compound	heat capacity (experimental) [cal/(mol K)]
H3PO4 (298 K)	25.5
PbO2 (Pbcn, α (columbite))	14.87